Measured properties

As measured, MgSiO3 (clinoenstatite) is found to have a unit cell of a = 9.61 Å, b = 8.82 Å, c = 5.17 Å.
NaBr was studied experimentally, and its unit cell equals a = 6 Å.
CoTe2 (marcasite) was studied experimentally, and its unit cell equals a = 5.33 Å, b = 6.32 Å, c = 3.91 Å.
As measured, BaGe2P2 (P42mc) is found to have a unit cell of a = 7.62 Å, c = 8.5 Å.